In the laboratory, U (orthorhombic, along c, 293 K) shows a linear thermal expansion coefficient of 19 10⁻⁶/K.

In the laboratory, Ga (orthorhombic, 298 K) shows a linear thermal expansion coefficient of 18 10⁻⁶/K.

In the laboratory, SiC (ceramic, pressureless sintered, <1% foreign phase, 295 to 1275 K) shows a linear thermal expansion coefficient of 4.5 10⁻⁶/K.

According to lab measurements, SiO2 (amorphous, fused quartz fibre, axial and radial, 398 to 443 K) has a linear thermal expansion coefficient of 0.54 10⁻⁶/K.